## Ba3Si4Ta6O23 (P-62m, shortest Si-O, bridging O(1), for Si-O)
Lab-measured results
bond length: 1.59 Å

## RbMnCl3(H2O)2 (β, water H2O(2), second H, for O-H)
Lab-measured results
bond length: 0.91 Å